Experiment gives Fe0.999999Bi0.000001 (for Fe, 1023 to 1163 K) an activation energy of diffusion of 70.34 kcal/mol.

Experiments find that SiO2 (quartz, for Ca) has an activation energy of diffusion of 68 kcal/mol.

Experiment gives Zr (polycrystal, β, for Fe, 1163 to 1373 K) an activation energy of diffusion of 30 kcal/mol.

Experiment gives Pd0.7Ag0.3 (for T) an activation energy of diffusion of 6.2 kcal/mol.

Experiments find that Nb (for C) has an activation energy of diffusion of 32 kcal/mol.

Experiments find that Fe (Im-3m, polycrystal, α, paramagnetic, for Co, 1073 to 1177 K) has an activation energy of diffusion of 68.3 kcal/mol.

Experiment gives NaCl (for Cl, 773 to 1023 K) an activation energy of diffusion of 49.2 kcal/mol.

Experiment gives Na (Im-3m, bcc, for Na) an activation energy of diffusion of 10 kcal/mol.

Experiment gives Nb0.82U0.18 (interdiffusion, for Nb-U, 1673 to 1873 K) an activation energy of diffusion of 140 kcal/mol.

Experiments find that Zn0.9965Ag0.0035 (for Zn, along c, 618 to 693 K) has an activation energy of diffusion of 21.95 kcal/mol.

Experiment gives Fe (Im-3m, α, paramagnetic range, for Fe, 1040.65 to 1157 K) an activation energy of diffusion of 57.5 kcal/mol.

Experiment gives Ti0.811Nb0.189 (intrinsic diffusion coefficient, for Ti) an activation energy of diffusion of 39.1 kcal/mol.

Experiments find that NiCr2O4 (for O) has an activation energy of diffusion of 54 kcal/mol.

Experiments find that Ni0.7994Cr0.199Mn0.0016 (for Cr, 1373 to 1543 K) has an activation energy of diffusion of 67.7 kcal/mol.

Experiment gives Zn (P63/mmc, hcp, for Zn, in the basal plane) an activation energy of diffusion of 24.3 kcal/mol.

Experiment gives Pd0.7Ag0.3 (for H) an activation energy of diffusion of 5.6 kcal/mol.